[experimental] Hf (β, for Hf, 2058 to 2433 K): activation energy of diffusion = 159 kJ/mol